Measured properties

Experiments find that KH (Fm-3m, B1, 298 K) has a formation enthalpy of -57.82 kJ/mol. Experiments find that Fe2O3 (α, 298 K) has a formation enthalpy of -824.25 kJ/mol.